Laboratory data

| formula | magnetic order, measured |
|---|---|
| Fe0.35NbS2 (zigzag, k = (0.25, 0.5, 0)) | antiferromagnetic |
| ErMo6Se8 (Chevrel) | antiferromagnetic |
| Fe (Fm-3m, film, fcc, (001) film on Cu3Au(001)) | ferromagnetic |
| MnMoO4 (α) | antiferromagnetic |
| MnF2 (P42/mnm, rutile, spins along tetragonal axis) | antiferromagnetic |
| LaMnO3 (distorted perovskite, A-type, ferromagnetic ab planes) | antiferromagnetic |
| FeNb3S6 (P6322, coexisting stripe and zigzag phases) | antiferromagnetic |
| Ce(Fe0.8Co0.2)2 (below first-order transition from ferromagnetic phase at about 69 K) | antiferromagnetic |
| ErP | antiferromagnetic |
| Ca2Fe2O5 (brownmillerite, G-type) | antiferromagnetic |
| CrI3 (monolayer, monolayer, Ising) | ferromagnetic |
| NaFeF3 (Cmcm, polycrystal, postperovskite, canted spins; phase recovered from high pressure) | antiferromagnetic |
| Pd2F6 (R-3, LiSbF6 type) | ferromagnetic |
| LaFeO3 (orthorhombic perovskite, G-type ordering) | antiferromagnetic |
| Dy1.2Mo6S8 (rhombohedral) | antiferromagnetic |
| La2NiMnO6 | ferromagnetic |
| Fe9(PO4)O8 (Cmmm) | antiferromagnetic |
| Fe68Al17Si15 (Im-3m, powder, bcc, disordered, mechanically alloyed, with some paramagnetic sites, 298 K) | ferromagnetic |
| EuFe2As2 (I4/mmm, ThCr2Si2 type, Eu2+ moments, below Fe spin density wave transition, for Eu) | antiferromagnetic |
| La2CuO3.97 (oxygen-deficient, orthorhombic) | antiferromagnetic |
| NdFe4B4 | ferromagnetic |
| Mn0.825Cu0.175 (γ (tetragonal, fct)) | antiferromagnetic |
| La2CuO4 (T, undoped parent compound, collinear Cu spins) | antiferromagnetic |
| MnAs0.5Sb0.5 | ferromagnetic |